According to lab measurements, Ir ((111) face, binding energy of adsorbate to surface, for CO) has a heat of adsorption of 34 kcal/mol.
According to lab measurements, Pd (film, initial heat, evaporated film, for H2) has a heat of adsorption of 26 kcal/mol.
According to lab measurements, Fe (film, for H2, 298 K) has a heat of adsorption of 32 kcal/mol.
According to lab measurements, Pt (integral heat, almost independent of coverage, for CO) has a heat of adsorption of 44 kcal/mol.